Experiment gives SiC (α (hexagonal), donor, extrapolated to zero impurity concentration, assuming m*=0.6 and g=1, for N) a defect level below the conduction band of 0.15 eV.

Experiments find that Si (for phosphorus-vacancy complex) has a defect level below the conduction band of 0.43 eV.

Experiment gives RbCl (donor, thermal dissociation energy W from exp(-W/2kT), additively coloured crystal, for F centre) a defect level below the conduction band of 1.7 eV.

Experiments find that Si (acceptor, deep, for Zn) has a defect level below the conduction band of 0.5 eV.

Experiments find that InP (second acceptor, substitutional, for Ni) has a defect level below the conduction band of 0.27 eV.

Experiment gives Si (for vacancy-oxygen complex) a defect level below the conduction band of 0.2 eV.

Experiments find that Si (donor, for As) has a defect level below the conduction band of 0.0533 eV.

Experiments find that C (Fd-3m, diamond, donor, isolated, for P) has a defect level below the conduction band of 0.62 eV.

Experiments find that Si (donor, rounded value given jointly for P, As and Sb, for P) has a defect level below the conduction band of 0.05 eV.

Experiments find that Ge (-/2-, substitutional, for Au) has a defect level below the conduction band of 0.22 eV.

Experiment gives SrTiO3 (donor, in-gap state maximum, approximate, shallower of two levels, reduced crystal, for O vacancy) a defect level below the conduction band of 0.31 eV.

Experiment gives SiC (P63mc, 6H, donor, for P) a defect level below the conduction band of 0.085 eV.

Experiments find that GaP (donor, Ga site, for Si) has a defect level below the conduction band of 0.082 eV.

Experiment gives Si (for Bi) a defect level below the conduction band of 0.069 eV.

Experiments find that SiC (6H, for V) has a defect level below the conduction band of 0.7 eV.

Experiment gives Si (n-type, electron-irradiated, tentative assignment, for vacancy-oxygen pair, 21 K) a defect level below the conduction band of 0.16 eV.

Experiments find that Si (level showed some instability, for Au) has a defect level below the conduction band of 0.83 eV.

Experiment gives SiC (3C, donor, for N, 300 K) a defect level below the conduction band of 0.06 eV.

Experiment gives Si (acceptor, for Pd) a defect level below the conduction band of 0.22 eV.

Experiments find that Si (for Cr) has a defect level below the conduction band of 0.23 eV.

Experiment gives Si (diamond, donor, for P) a defect level below the conduction band of 0.044 eV.

Experiment gives GaN (donor, 1 MeV electron irradiated, for N vacancy) a defect level below the conduction band of 0.06 eV.

Experiment gives Si (donor, substitutional on Si site, for As) a defect level below the conduction band of 0.054 eV.

Experiment gives GaAs (F-43m, zincblende, donor, for Pb) a defect level below the conduction band of 0.00577 eV.

Experiment gives GaAs (double donor, 0/+ transition, for As antisite on Ga site, 6 K) a defect level below the conduction band of 0.77 eV.

Experiments find that Ge (donor, ground state, for As) has a defect level below the conduction band of 0.014 eV.

Experiment gives SiC (6H, for V) a defect level below the conduction band of 0.85 eV.

Experiment gives Si (donor, interstitial, ion-implanted, annealed 720 C, for K) a defect level below the conduction band of 0.04 eV.

Experiments find that Si (electronic state of oxygen-precipitation stacking fault, from Fermi level at contrast transition, for extrinsic stacking fault) has a defect level below the conduction band of 0.1 eV.

Experiments find that Si (Ir-H complex with two hydrogen atoms, for iridium-hydrogen complex) has a defect level below the conduction band of 0.45 eV.

Experiments find that Si (probably acceptor, for Co-H complex) has a defect level below the conduction band of 0.07 eV.

Experiments find that Si (electron-irradiated silicon, for A center (radiation defect including an oxygen atom)) has a defect level below the conduction band of 0.16 eV.